formula	cohesive energy (lab-measured) [kcal/mol]
C (graphite, sublimation heat, 0 K)	169.96
MgCl2 (298 K)	247.4
Os (atomization enthalpy at 298 K, 298 K)	188
Fe (standard enthalpy of formation of gaseous atoms)	99.5
Ni (heat of atomization at 298 K, 298 K)	102.8
Mg (P63/mmc, hcp, heat of atomization at 25 C, 298 K)	35.6
NdS (298 K)	251.7
U (heat of formation of gaseous atoms)	117
Po (heat of atomization at 300 K, 300 K)	35
Os (298 K)	187
Ag (Fm-3m, fcc, atomization enthalpy at 298 K, 298 K)	68
Ga (enthalpy of atomisation at 298 K, 298 K)	65.4
Ca (heat of atomisation at 298 K, 298 K)	42.3
Cr (enthalpy of formation of gaseous atoms at 298 K, 298 K)	95
Ag (Fm-3m, fcc, heat of atomization at 25 C, 298 K)	68.4
Lu (heat of vaporization at 0 K, 0 K)	102.2
Tm (heat of vaporization at 298 K, 298 K)	55.8
Cu (Fm-3m, fcc, heat of atomization at 25 C, 298 K)	81.1
U (standard enthalpy of sublimation at 298 K, 298.15 K)	126.5
Rb (enthalpy of atomization at 300 K, 300 K)	20
P (at 298.15 K or the melting point, not 0 K)	79.2
Be (heat of sublimation)	77.9
Tl (heat of sublimation at 0 K, 0 K)	44.2
Na (heat of sublimation, approximate)	26